Measured properties

Nb5Mo20Re30Ru35Rh10 (P63/mmc, hcp) by measurement -> superconducting temperature 5.5 K
Cd (polycrystal, transition midpoint, EPT-76 scale) by measurement -> superconducting temperature 0.52001 K
La1.8Sr0.2CuO4 (midpoint from entropy-conserving fit of broad anomaly) by measurement -> superconducting temperature 40 K
La80Ga20 (amorphous, metallic glass) by measurement -> superconducting temperature 3.8 K
La1.7Gd0.1Sr0.2CuO4 (onset, oxygen content 4-y) by measurement -> superconducting temperature 30 K
PuRhGa5 by measurement -> superconducting temperature 8.5 K
In (EPT-76 temperature scale) by measurement -> superconducting temperature 3.4145 K
Nb21S8 by measurement -> superconducting temperature 3.7 K
AlSr2Ca4Cu5O13 (tetragonal, oxygen content 13+delta) by measurement -> superconducting temperature 83 K
Tl2Ba2Ca2Cu3O10 (Tl-2223, self-flux grown, nominal oxygen content) by measurement -> superconducting temperature 112 K
CTa0.4Ti0.6 by measurement -> superconducting temperature 4.8 K
PbMo6S8 by measurement -> superconducting temperature 13.9 K